Task: give the experimental result for EuCl2(H2O)2.
Answer: unit cell a = 11.661 Å, b = 6.404 Å, c = 6.694 Å

Task: give the experimental result for Cd2(OH)3Cl (β, atacamite type, Pnam setting).
Answer: unit cell a = 6.8 Å, b = 9.908 Å, c = 7.423 Å

Q: What unit cell has been measured for Ag2S (α-Ag2S acanthite, P21/c setting, 298 K)?
A: a = 4.231 Å, b = 6.93 Å, c = 9.526 Å.

Q: What unit cell has been measured for CuCl2(H2O)2 (eriochalcite)?
A: a = 7.416 Å, b = 8.093 Å, c = 3.749 Å.

Q: What unit cell has been measured for Pb0.97Cd0.03Te (Fm-3m, powder, rock salt, nominal composition, doped with 0.055 mol% PbI2, 298 K)?
A: a = 6.454 Å.

Task: give the experimental result for PuB6 (Pm-3m, CaB6 type).
Answer: unit cell a = 4.115 Å

Q: What unit cell has been measured for Bi2S3 (bismuthinite, Pbnm setting)?
A: a = 11.115 Å, b = 11.25 Å, c = 3.97 Å.

Q: What unit cell has been measured for Mg6Al2(OH)16CO3(H2O)4 (P63/mmc, manasseite)?
A: a = 6.12 Å, c = 15.324 Å.

Task: give the experimental result for Ba(UO2)3O3(OH)2(H2O)3 (protasite).
Answer: unit cell a = 12.295 Å, b = 7.221 Å, c = 6.956 Å

Task: give the experimental result for SmOBr (P4/nmm, PbFCl type).
Answer: unit cell c = 7.909 Å

Q: What unit cell has been measured for In2Mo15Se19 (rhombohedral)?
A: a = 9.688 Å, c = 58.1 Å.

Q: What unit cell has been measured for SiO2 (P63/mmc, high tridymite (hexagonal), high-temperature form)?
A: a = 5.04 Å, c = 8.25 Å.

Task: give the experimental result for NaNbO3 (ceramic, orthorhombic perovskite, Pbma, 298 K).
Answer: unit cell a = 5.564 Å, b = 5.502 Å, c = 15.508 Å

Q: What unit cell has been measured for PtTl (P6/mmm, CoSn type (B35))?
A: a = 5.61 Å, c = 4.65 Å.

Task: give the experimental result for Li5SiN3 (Fm-3m, fluorite type).
Answer: unit cell a = 4.68 Å

Q: What unit cell has been measured for RbAlAs2O7 (triclinic)?
A: a = 8.233 Å, b = 6.34 Å, c = 6.241 Å.

Task: give the experimental result for Ge (δ, cubic, metastable, decompressed from high pressure).
Answer: unit cell a = 6.92 Å

Q: What unit cell has been measured for V2O5?
A: a = 11.51 Å, c = 4.37 Å.

Q: What unit cell has been measured for K7Si46 (Pm-3n, powder, type I clathrate)?
A: a = 10.26 Å.

Task: give the experimental result for Rb3CO3F (R-3c).
Answer: unit cell a = 7.761 Å, c = 17.412 Å

Q: What unit cell has been measured for Tl2CrF5(H2O) (Fm-3m, K2PtCl6 type)?
A: a = 8.41 Å.

Task: give the experimental result for Ge6Sn6Sb2Te15 (cubic, quenched metastable high-temperature phase).
Answer: unit cell a = 6.131 Å

Q: What unit cell has been measured for CdHg(SCN)4 (I-4)?
A: a = 11.49 Å, c = 4.25 Å.

Q: What unit cell has been measured for HgWO4?
A: a = 11.375 Å, b = 6.007 Å, c = 5.145 Å.

Task: give the experimental result for Nb3Sn (explosively synthesised, disordered, traces of unreacted elements).
Answer: unit cell a = 5.287 Å

Q: What unit cell has been measured for Zr2Ni7 (monoclinic)?
A: a = 4.698 Å, b = 8.235 Å, c = 12.193 Å.

Q: What unit cell has been measured for Au4In3Sn3 (Pt2Sn3 type)?
A: a = 4.5 Å.

Q: What unit cell has been measured for Cd2(NH4)2P6O18(H2O)9?
A: a = 9.126 Å, b = 9.581 Å, c = 8.993 Å.

Task: give the experimental result for LaAlO3 (rhombohedral perovskite).
Answer: unit cell a = 5.364 Å, c = 13.12 Å

Q: What unit cell has been measured for InAs (F-43m, zincblende, 293 K)?
A: a = 6.04 Å.

Task: give the experimental result for ThRhAl (P-62m, Fe2P type, along c).
Answer: unit cell c = 4.12 Å

Q: What unit cell has been measured for SmNiIn (P-62m, Fe2P type)?
A: a = 7.503 Å, c = 3.88 Å.